Experiments find that Al (effective bulk value, high-energy LEED limit, diffraction) has a Debye temperature of 370 K.